Experimental results

composition	melting point (measured) [°C]
ReCl4O	29.3
Zn2SiO4 (willemite)	1509.5
U4Sb3	1800
PbF2 (Fm-3m, CaF2 structure)	855
Rb3CrF6 (α)	1255
ZnCu (incongruent)	905
Rb2ThF6	862
Cr2O3	2450